[experimental] SiC (P63mc, 6H): stacking-fault energy = 0.0025 J/m²